Values from experiment

[measured] Mn3ZnN (first of two Mn sublattices, for Mn, 4.2 K): ordered moment = 0.61 μB
[measured] FeCo (ordered alloy, approximate, for Co): ordered moment = 1.8 μB
[measured] NpFe2 (for Np): ordered moment = 1.09 μB
[measured] ErMn2Ge2 (for Mn): ordered moment = 2.3 μB
[measured] TmMn2 (P63/mmc, C14, for Tm): ordered moment = 4.95 μB
[measured] ErTiO3 (polycrystal, antiparallel to Er moments, for Ti): ordered moment = 0.7 μB
[measured] La2CuO4 (low temperature, approximate, derived using K2CuF4 form factor, for Cu): ordered moment = 0.64 μB
[measured] TbCo2B2 (incommensurate phase, for Tb, 14 K): ordered moment = 2.5 μB